Experimental results

Experiments find that ErBa2Cu3O6.87 (YBa2Cu3O7 type, ordering of Er moments) has a Néel temperature of 0.585 K.

Experiments find that Sr2CoSbO6 (approximate) has a Néel temperature of 35 K.

Experiments find that Cr0.86Rh0.14 has a Néel temperature of 438 K.

Experiment gives CeOs2Al10 (Cmcm, polycrystal, YbFe2Al10 type, unusual transition T0 to antiferromagnetic order) a Néel temperature of 28.5 K.

Experiment gives NaFeO2 (R-3m, α, onset of incommensurate spin-density-wave order; further transitions at lower temperature) a Néel temperature of 11 K.

Experiments find that FeOOH (akaganeite (β)) has a Néel temperature of 259 K.

Experiments find that LaMnO3 (A-type antiferromagnetic) has a Néel temperature of 139 K.

Experiment gives Ho (helix to paramagnet) a Néel temperature of 132 K.

Experiment gives Sr8Mn3N8 (Sr8[MnN3]2[MnN2], isotypic with monoclinic Sr8[FeN3]2[FeN2]) a Néel temperature of 10 K.

Experiment gives MnAu (tetragonally distorted CsCl type, ordered) a Néel temperature of 500 K.

Experiments find that EuTe has a Néel temperature of 9.4 K.

Experiment gives Fe2SiO4 (Fd-3m, γ, spinel) a Néel temperature of 16 K.